[experimental] MgAl5.2O8.8 (Fd-3m, spinel, 298 K): volume thermal expansion coefficient = 22.5 10⁻⁶/K
[experimental] K0.7Na0.3AlSi3O8 (hollandite-I (liebermannite), zero-pressure value from fit to high-pressure data, K' fixed at 4, 300 to 1700 K): volume thermal expansion coefficient = 29 10⁻⁶/K